Laboratory data

Experiments find that PuAl2 (Fd-3m, Cu2Mg type, for Al-Al) has a bond length of 2.8 Å.
Experiments find that Mg8.42Fe0.56(SiO4)4F1.04(OH)0.93 (P21/c, clinohumite, mean over Si1 tetrahedron, for Si-O) has a bond length of 1.6 Å.
Experiments find that NiSe2 (Pa-3, pyrite, for Ni-Se) has a bond length of 2.5 Å.
Experiments find that ZrF4 (α, monoclinic, for Zr-F) has a bond length of 2.1 Å.
Experiments find that Al0.015V0.985O2 (T (triclinic), average, V(1) site, for V-O, 173 K) has a bond length of 1.9 Å.
Experiment gives SnTe (Fm-3m, NaCl type, for Sn-Te) a bond length of 3.1 Å.
Experiments find that Cu (Fm-3m, fcc, listed as at melting point, for Cu-Cu) has a bond length of 2.6 Å.
Experiment gives Na2Pt(CN)4Br2(H2O)2 (Pnma, for Pt-C) a bond length of 2 Å.
Experiment gives SiS2 (high-pressure phase, tetrahedral metal coordination, for Si-S) a bond length of 2.1 Å.
Experiments find that SmTaO4 (P2/c, monoclinic, shortest of four Sm-O distances, for Sm-O) has a bond length of 2.3 Å.
Experiments find that Ba2Si5N8 (Pmn21, shortest Ba(2)-N bond, Ba(2)-N(1), for Ba-N) has a bond length of 2.7 Å.
Experiment gives Cu2O (Pn-3m, cuprite, for Cu-O) a bond length of 1.8 Å.
Experiment gives NiTe2 (P-3m1, CdI2 type, for Ni-Te) a bond length of 2.6 Å.
Experiment gives LaMo6S8 (R-3, rhombohedral, shortest intracluster distance, within Mo3 triangle, for Mo-Mo) a bond length of 2.7 Å.
Experiment gives Pb(NCS)2 (C2/c, for C-N) a bond length of 1.2 Å.
Experiment gives CdS (F-43m, zincblende, precipitated from solution, for Cd-S) a bond length of 2.5 Å.
Experiments find that SiO2 (coesite, for Si-O) has a bond length of 1.6 Å.
Experiment gives Co(NH3)6(CrO4)Cl(H2O)3 (average, for Cr-O) a bond length of 1.6 Å.
Experiments find that Tm3Fe5O12 (Ia-3d, garnet, longer of two R-O distances, for Tm-O, 673 K) has a bond length of 2.4 Å.
Experiments find that SeO3 (cyclic tetramer, ring oxygen, first of two, for Se-O) has a bond length of 1.8 Å.
Experiments find that Ru (P63/mmc, α, hcp, for Ru-Ru, 293 K) has a bond length of 2.6 Å.
Experiments find that MnO (standard MnO reference sample, for Mn-O) has a bond length of 2.2 Å.
Experiments find that Zn(NO3)2(Hg(CN)2)2(H2O)7 (C2/c, for Zn-O) has a bond length of 2.1 Å.
Experiment gives TeO2 (α (paratellurite), equatorial bond, for Te-O) a bond length of 1.9 Å.
Experiment gives K2NaMnF6 (equatorial, Jahn-Teller elongated octahedron, for Mn-F) a bond length of 1.9 Å.
Experiment gives As (amorphous, first maximum of radial distribution function, for As-As) a bond length of 2.5 Å.
Experiments find that Al2O3 (corundum, for Al-O) has a bond length of 1.9 Å.
Experiment gives OsS2 (Pa-3, pyrite, for Os-S) a bond length of 2.3 Å.
Experiment gives KCl (for K-Cl, 1049 K) a bond length of 3.3 Å.
Experiments find that MgS (for Mg-S) has a bond length of 2.6 Å.
Experiments find that GaP (tetrahedral structure, zinc blende or wurtzite, for Ga-P) has a bond length of 2.4 Å.
Experiments find that GaN (P63mc, wurtzite, single apical bond, for Ga-N) has a bond length of 2 Å.